Values from experiment

By experiment, one obtains for Au (at 540 nm) a refractive index of 0.3.
Measurements on TiO2 (Pbca, at 589 nm, brookite, greatest principal value) yield a refractive index of 2.741.